Values from experiment

SiC (F-43m, polycrystal, β, transparent CVD, highly <111> oriented, 300 K) was studied experimentally, and its thermal conductivity equals 214 W/(m K).
As measured, Bi2Se3 (n-type, fibre, 300 K) is found to have a thermal conductivity of 0.84 W/(m K).
W2B5 (298 K) was studied experimentally, and its thermal conductivity equals 52 W/(m K).
As measured, Te2Br4I4 (possibly lowered by lattice defects, 298 K) is found to have a thermal conductivity of 0.2 W/(m K).
V (373 K) was studied experimentally, and its thermal conductivity equals 30.99 W/(m K).
Si3N4 (ceramic, gas-pressure sintered 1900 °C 2 h, Yb2O3 + MgSiN2 additives, 298 K) was studied experimentally, and its thermal conductivity equals 103 W/(m K).
As measured, In (from smoothed fit to data, 400 K) is found to have a thermal conductivity of 74.451 W/(m K).
Re (1500 K) was studied experimentally, and its thermal conductivity equals 47.8 W/(m K).
As measured, Cu (773 K) is found to have a thermal conductivity of 358 W/(m K).
Zn4Sb3 (p-type, 670 K) was studied experimentally, and its thermal conductivity equals 0.67 W/(m K).
InP (n-type, 2e16 cm-3 at 77 K, 80 K) was studied experimentally, and its thermal conductivity equals 470 W/(m K).
As measured, NbC is found to have a thermal conductivity of 15 W/(m K).
As measured, Cu0.71Zn0.29 (brass, composition converted from weight percent, 373.15 K) is found to have a thermal conductivity of 109.32 W/(m K).
As measured, CrN is found to have a thermal conductivity of 12.56 W/(m K).
As measured, Ag (bulk) is found to have a thermal conductivity of 429 W/(m K).
Ca (polycrystal, 99% pure, 300 K) was studied experimentally, and its thermal conductivity equals 184 W/(m K).